Measured properties

When PbS (at 3000 nm, 298 K) is measured, the refractive index is 4.1.

When ZnS (at 1400 nm, hexagonal, in the basal plane) is measured, the refractive index is 2.285.

Researchers measured Ce2S3 (I-43d, Th3P4 type) and found that its refractive index is 2.73.

When C70 (at 385 nm) is measured, the refractive index is 1.99.

When CaSO4 (at 589 nm, γ-anhydrite (soluble anhydrite, hexagonal), varies with preparation method and temperature, along c) is measured, the refractive index is 1.56.

When LiNbO3 (at 532 nm, along c) is measured, the refractive index is 2.234.

When Al2Si2O5(OH)4 (at 589 nm, kaolinite, mean refractive index of birefringent crystal) is measured, the refractive index is 1.56.

When Mg9(SiO4)4F2 (P21/c, at 589 nm, clinohumite, middle principal value) is measured, the refractive index is 1.618.

Researchers measured SiO2 (amorphous, at 589 nm, fused quartz, 293 K) and found that its refractive index is 1.458.

When LiIO3 (along c) is measured, the refractive index is 1.72.

When PbWO4 (I41/a, at 420 nm, scheelite, lower of two principal indices) is measured, the refractive index is 2.24.

Researchers measured AgI (printed as n_e) and found that its refractive index is 2.22.

Researchers measured ZnS (at 589.3 nm, birefringent (uniaxial) form, in the basal plane) and found that its refractive index is 2.356.

When Zn2SiO4 (R-3, at 671 nm, willemite, in the basal plane) is measured, the refractive index is 1.689.

Researchers measured Bi3.25La0.75Ti3O12 (film, at 532 nm) and found that its refractive index is 2.49.

Researchers measured As2O3 (at 589 nm, claudetite, least principal value) and found that its refractive index is 1.87.